CsPr(SO4)2 (monoclinic, B2 setting, unique axis c) by measurement -> unit cell a = 9.409 Å, b = 7.881 Å, c = 5.39 Å
Ca7Ga1.33N4 (orthorhombic) by measurement -> unit cell a = 11.474 Å, b = 12.08 Å, c = 3.636 Å
Pr2MgNi9 (R-3m, PuNi3 type) by measurement -> unit cell a = 4.993 Å, c = 24.308 Å
Ti26Mn51V20Zr3 (P63/mmc, C14 Laves) by measurement -> unit cell a = 4.859 Å, c = 8.001 Å
LaGa0.92Sn0.08Sb2 (SmGaSb2 type) by measurement -> unit cell a = 4.392 Å, b = 22.93 Å, c = 4.414 Å
Sm1.32Pb1.68Ge1.67Se7 (hexagonal) by measurement -> unit cell a = 10.442 Å
Pb (Fm-3m, fcc, 298 K) by measurement -> unit cell a = 4.951 Å
AgInSnSe4 (tetragonal) by measurement -> unit cell a = 5.877 Å, c = 11.284 Å
LiCoO2 (O3) by measurement -> unit cell a = 2.817 Å, c = 14.052 Å
Rb2CuCl4(H2O)2 (H4_1) by measurement -> unit cell c = 8.02 Å
MnSn2 (I4/mcm, CuAl2 (C16) type) by measurement -> unit cell c = 5.445 Å
Nd (α, close-packed hexagonal) by measurement -> unit cell a = 3.658 Å, c = 11.799 Å